Laboratory data

Experiment gives SrTiO3 (Pm-3m, cubic perovskite) a refractive index of 2.4.
Experiments find that Na2Ca(CO3)2 (at 589 nm, natrofairchildite, along c) has a refractive index of 1.5.
Experiment gives ZnTe (at 3410 nm, cubic (-43m)) a refractive index of 2.7.
Experiments find that SbNbO4 (Pna21, at 589 nm, stibiocolumbite, natural mineral, may contain Ta, greatest principal value) has a refractive index of 2.5.
Experiment gives LiNbO3 (at 632.8 nm, in the basal plane) a refractive index of 2.3.
Experiment gives Ba(ClO4)2(H2O)3 (at 589 nm, hexagonal, single index listed) a refractive index of 1.5.
Experiment gives LiYF4 (average index) a refractive index of 1.5.
Experiment gives Co(NO3)2(H2O)6 (at 589 nm, greatest principal value) a refractive index of 1.5.
Experiment gives BaSnO3 (Pm-3m, at 1000 nm, cubic perovskite) a refractive index of 1.9.
Experiments find that BiB3O6 (C2, at 1064 nm, middle principal value, 298 K) has a refractive index of 1.8.
Experiment gives Ca2SiO4 (at 589 nm, β, monoclinic, middle principal value) a refractive index of 1.7.
Experiment gives Mg2MnO2(BO3) (Pbam, at 589 nm, fredrikssonite, middle principal value) a refractive index of 1.9.
Experiments find that KAlSi3O8 (at 656 nm, sanidine, least principal value) has a refractive index of 1.5.
Experiments find that HBO2 (Pnma, at 589 nm, orthorhombic, HBO2-III, least principal value) has a refractive index of 1.4.
Experiment gives H4Ca(TeO3)3 (at 589 nm, carlfriesite, least principal value) a refractive index of 2.
Experiment gives Ca1.99Fe1.075Al1.99Si2.945O12(OH) (at 589 nm, epidote, natural, least principal value) a refractive index of 1.8.
Experiment gives LiAlSi4O10 (at 589 nm, petalite, single value listed for anisotropic crystal) a refractive index of 1.5.
Experiments find that Cu2V2O7 (at 589 nm, β) has a refractive index of 2.1.
Experiments find that Al2O3 (at 66138 nm, sapphire, in the basal plane) has a refractive index of 3.2.
Experiment gives Zn3(PO4)2(H2O)4 (Pnma, at 589 nm, hopeite, greatest principal value) a refractive index of 1.6.
Experiment gives Al2O3 (Cr-doped (ruby), in the basal plane) a refractive index of 1.8.
Experiment gives YVO4 (Nd-doped, along c) a refractive index of 2.2.
Experiments find that RbAl(SO4)2(H2O)12 (at 589 nm, alum, relative to air, 295 K) has a refractive index of 1.5.
Experiment gives HFe3Al2(PO4)4F(H2O)18 (at 589 nm, mcauslanite, middle principal value) a refractive index of 1.5.